Laboratory data

Task: give the experimental result for Au (at 488 nm).
Answer: refractive index 1.08

Task: give the experimental result for Mg3.36Fe3.64Si8O22F2 (at 589 nm, cummingtonite, monoclinic, least principal value).
Answer: refractive index 1.625

Task: give the experimental result for SiO2 (at 3000 nm, α-quartz, along c, 291 K).
Answer: refractive index 1.507

Q: What refractive index has been measured for Ba(UO2)2(PO4)2(H2O)6 (at 589 nm, uranocircite, in the basal plane)?
A: 1.613.

Task: give the experimental result for ZnGeP2 (at 10600 nm, along c, 293 K).
Answer: refractive index 3.11

Task: give the experimental result for FeSO4(H2O)7 (at 589 nm, monoclinic, greatest principal value, 298 K).
Answer: refractive index 1.486

Q: What refractive index has been measured for MgO (polycrystal, at 1000 nm, Irtran 5, 293 K)?
A: 1.7227.

Task: give the experimental result for Ca3Al2Si3O12 (at 589 nm, grossular (garnet)).
Answer: refractive index 1.73

Q: What refractive index has been measured for Al2O3 (R-3c, at 667.8 nm, ruby, ruby, 0.05 wt% Cr, in the basal plane, 295 K)?
A: 1.7645.

Task: give the experimental result for Ca4MnFe4(PO4)6(OH)4(H2O)12 (at 589 nm, zodacite, greatest principal value).
Answer: refractive index 1.602

Task: give the experimental result for CaFCl (at 589 nm, least principal value).
Answer: refractive index 1.635

Task: give the experimental result for NH4ClO4 (at 589 nm, solid, least principal value, 298 K).
Answer: refractive index 1.4818

Q: What refractive index has been measured for Ca3(VO4)2 (R3c, at 546.07 nm, II, trigonal, along c, 295 K)?
A: 1.8773.

Task: give the experimental result for Ca1.07Zn0.70Mg0.13Fe0.07Mn0.01(CO3)2 (at 589 nm, minrecordite, in the basal plane).
Answer: refractive index 1.734

Task: give the experimental result for Sr0.25Ba0.75Nb2O6 (at 633 nm, 4mm, along c).
Answer: refractive index 2.2596

Q: What refractive index has been measured for SiO2 (amorphous, at 660 nm, fused quartz, 298 K)?
A: 1.455.

Q: What refractive index has been measured for CaZn2(PO4)2(H2O)2 (at 589 nm, scholzite, middle principal value)?
A: 1.586.

Task: give the experimental result for Ca2P2O7 (at 589 nm, monoclinic, least principal value).
Answer: refractive index 1.584

Task: give the experimental result for Na2Si2O5 (at 589 nm, α, high-temperature orthorhombic, middle principal value).
Answer: refractive index 1.514

Q: What refractive index has been measured for MgB3O3(OH)5(H2O)5 (P-1, at 589 nm, kurnakovite, greatest principal value)?
A: 1.525.

Q: What refractive index has been measured for Na2B4O7(H2O)10 (monoclinic, least principal value)?
A: 1.447.

Task: give the experimental result for Na2B4O7(H2O)10 (at 589 nm, middle principal value, 298 K).
Answer: refractive index 1.469

Q: What refractive index has been measured for Li3PO4 (at 589 nm, greatest principal value)?
A: 1.562.

Task: give the experimental result for Al2SiO4F2 (at 589 nm, topaz, colourless, Thomas Range, least principal value).
Answer: refractive index 1.608